Values from experiment

Sn (tetragonal, 298 K) by measurement -> unit cell a = 5.83 Å, c = 3.18 Å
NpAl3 (Pm-3m, Cu3Au type) by measurement -> unit cell a = 4.262 Å
K2TeO4 (orthorhombic) by measurement -> unit cell a = 10.521 Å, b = 7.916 Å, c = 6.263 Å
Ni2P (P-62m, Fe2P type) by measurement -> unit cell a = 5.865 Å
(Cr0.52Fe0.48)1.23Sb (P63/mmc, partially filled Ni2In type) by measurement -> unit cell a = 4.158 Å, c = 5.365 Å
KNO3 (R-3m, β, trigonal, high-temperature phase above 90 C) by measurement -> unit cell a = 5.425 Å, c = 9.836 Å
Ba0.95Ca0.05Ti0.95Zr0.05O3 (P4mm, tetragonal perovskite, coexists with orthorhombic phase, 298 K) by measurement -> unit cell a = 4.009 Å, c = 4.035 Å
Fe(SO4)(OH)(H2O)2 (butlerite) by measurement -> unit cell a = 6.44 Å, b = 7.31 Å, c = 5.87 Å
TiCo2O4 (Fd-3m, H1_1 (spinel type)) by measurement -> unit cell a = 8.44 Å
Ti3S4 (P63mc, hexagonal cell) by measurement -> unit cell a = 3.448 Å, c = 11.45 Å
Co2Si (C37 (Co2Si type), Pbnm setting) by measurement -> unit cell a = 7.104 Å, b = 4.919 Å, c = 3.725 Å
K2(UO2)2(AsO4)2(H2O)6 (abernathyite) by measurement -> unit cell a = 7.176 Å, c = 18.126 Å
KF (298 K) by measurement -> unit cell a = 5.347 Å
InPF6 (cubic, 200 K) by measurement -> unit cell a = 7.966 Å
Ba6Hf5S16 (orthorhombic) by measurement -> unit cell a = 7.002 Å
Na6Ca5(CO3)8 (P63mc) by measurement -> unit cell a = 10.071 Å, c = 12.604 Å